Reported measurements

formula	thermal conductivity (measured) [W/(m K)]
BN (crystalline BN, perpendicular to deposition plane, along c, 800 K)	1.7
Fe0.988Si0.012 (0.6 wt% Si, 273 K)	46
SiO2 (quartz, along c, 194 K)	20
Al2O3 (ceramic, α (corundum), 373 K)	29
Ti (500 K)	20
SiC (ceramic, direct-sintered, bulk density 3.10 g/cm3)	110
Cu (pure, 113 K)	452
Al2O3 (sapphire, 800 K)	13